The band gap is 6.0 eV for NaAl11O17, 1.6 eV for AlSb, 2.21 eV for CuAl0.5Ga0.5Se2 and 0 eV for Al2Y.